The band gap of FeNb4Se8 is 0 eV, as it is metallic. What is the band gap of UFe2Ge2? It has none, as it is a metal. Take the band gap of iron diselenide to be approximately 0.9 eV. Ni0.5Zn0.5Fe2O4 (E_g = 2.02 eV) is a semiconductor.